In the laboratory, Pb (bulk (plate) velocity, annealed) shows a longitudinal speed of sound of 2.16 km/s.

In the laboratory, Mg2SiO4 (β, isotropic average from elastic moduli, 298 K) shows a longitudinal speed of sound of 9.69 km/s.

According to lab measurements, CaCO3 (R-3c, calcite) has a longitudinal speed of sound of 6.39 km/s.

According to lab measurements, Ti (isotropic material) has a longitudinal speed of sound of 6.1 km/s.

According to lab measurements, C (Fd-3m, diamond, 298 K) has a longitudinal speed of sound of 18.1 km/s.

In the laboratory, Na2Al2Si3O10(H2O)2 (natrolite) shows a longitudinal speed of sound of 6.11 km/s.

In the laboratory, Mg1.76Fe0.24SiO4 (olivine) shows a longitudinal speed of sound of 8.31 km/s.

According to lab measurements, CdS (along c) has a longitudinal speed of sound of 4.46 km/s.

According to lab measurements, Mg2GeO4 (Fd-3m, polycrystal, spinel) has a longitudinal speed of sound of 8.54 km/s.

According to lab measurements, Fe (plate (bulk) velocity) has a longitudinal speed of sound of 5.85 km/s.

According to lab measurements, Co2SiO4 (Pnma, olivine, Hill average of single-crystal constants, 298 K) has a longitudinal speed of sound of 7.004 km/s.

In the laboratory, SrCl2 (Fm-3m, fluorite, isotropic Hill average from single-crystal elastic constants, 298 K) shows a longitudinal speed of sound of 4.284 km/s.

According to lab measurements, InP has a longitudinal speed of sound of 5.13 km/s.

According to lab measurements, Ti has a longitudinal speed of sound of 6.16 km/s.

In the laboratory, MgF2 (along [001]) shows a longitudinal speed of sound of 8.01 km/s.

According to lab measurements, Na0.47Ca0.53Al1.53Si2.47O8 (plagioclase, along [110]) has a longitudinal speed of sound of 6.98 km/s.

According to lab measurements, KAlSi3O8 (orthoclase, mean value for mineral) has a longitudinal speed of sound of 5.9 km/s.

In the laboratory, KCl (along [110], 293 K) shows a longitudinal speed of sound of 3.85 km/s.

In the laboratory, Pb shows a longitudinal speed of sound of 2.3 km/s.

In the laboratory, Sm3Ga5O12 (Ia-3d, garnet, cubic, Hill average of single-crystal constants, 293 K) shows a longitudinal speed of sound of 6.421 km/s.

According to lab measurements, CdTe (along [100], 293 K) has a longitudinal speed of sound of 3.02 km/s.

According to lab measurements, Mg2SiO4 (isotropic average, from elastic constants, 1700 K) has a longitudinal speed of sound of 7.79 km/s.

In the laboratory, EuF2 (Fm-3m, fluorite, Hill average, 300 K) shows a longitudinal speed of sound of 4.085 km/s.

According to lab measurements, Cu (298 K) has a longitudinal speed of sound of 5.01 km/s.